formula & method & cohesive energy [eV per atom] \\
\hline
MoCl4 & experiment & 3.37 \\
Ag2O (cubic, 0 K) & experiment & 2.9219 \\
RbBr & experiment & 3.05 \\
WO2 (monoclinic, 0 K) & experiment & 6.6854 \\